Al2O3 (ceramic, 99.5% alumina) was studied experimentally, and its linear thermal expansion coefficient equals 8.2 10⁻⁶/K.

SiO2 (quartz, in the basal plane, 20 K) was studied experimentally, and its linear thermal expansion coefficient equals 0.53 10⁻⁶/K.

As measured, Nb2O5 (α, monoclinic, along c, 298 to 1073 K) is found to have a linear thermal expansion coefficient of 5.886 10⁻⁶/K.

MoB2 (along a, 300 to 900 K) was studied experimentally, and its linear thermal expansion coefficient equals 7 10⁻⁶/K.

As measured, Gd3Ga5O12 (garnet, undoped, approximate) is found to have a linear thermal expansion coefficient of 7 10⁻⁶/K.

Ti (commercially pure, grade 2, 298 K) was studied experimentally, and its linear thermal expansion coefficient equals 8.6 10⁻⁶/K.

As measured, SiO2 (amorphous, fused silica, 673 to 873 K) is found to have a linear thermal expansion coefficient of 0.52 10⁻⁶/K.

Ti (293 to 373 K) was studied experimentally, and its linear thermal expansion coefficient equals 8.46 10⁻⁶/K.

As measured, AlN (hexagonal, 293 to 1273 K) is found to have a linear thermal expansion coefficient of 5.6 10⁻⁶/K.

As measured, Ca(OH)2 (portlandite, in the basal plane, 273 to 373 K) is found to have a linear thermal expansion coefficient of 10 10⁻⁶/K.

As measured, Mg (P63/mmc, polycrystal, hcp, 300 K) is found to have a linear thermal expansion coefficient of 25 10⁻⁶/K.

As measured, Al6Si2O13 (mullite, along b, 298 to 873 K) is found to have a linear thermal expansion coefficient of 5.7 10⁻⁶/K.

La (300 K) was studied experimentally, and its linear thermal expansion coefficient equals 5.3 10⁻⁶/K.

KH2PO4 (along a, 293 K) was studied experimentally, and its linear thermal expansion coefficient equals 26.5 10⁻⁶/K.

As measured, B4C (ceramic, commercial ceramic, density 2.45 g/cm3, 293 to 1273 K) is found to have a linear thermal expansion coefficient of 5.6 10⁻⁶/K.

As measured, ZnFe2O4 (spinel) is found to have a linear thermal expansion coefficient of 9.85 10⁻⁶/K.